Measured properties

compound & method & refractive index \\
\hline
Rb2Ni(SO4)2(H2O)6 (at 486 nm, least principal value) & experiment & 1.4951 \\
ZnS (at 633 nm, cubic, bulk, mean index) & experiment & 2.35 \\
Ca10(PO4)6CO3 (at 589 nm, podolite) & experiment & 1.63 \\
BaTiO3 (at 589 nm, biaxial crystal, middle principal value, 363 K) & experiment & 2.405 \\
BaTiO3 (in the basal plane) & experiment & 2.416 \\
InSb (near the band gap, on its long-wavelength side, 300 K) & experiment & 3.9 \\
Tl2Co(SO4)2(H2O)6 (at 589 nm, Tutton's salt, least principal value) & experiment & 1.6009 \\
PbS2O6(H2O)4 (at 672 nm, rhombohedral, in the basal plane) & experiment & 1.6303 \\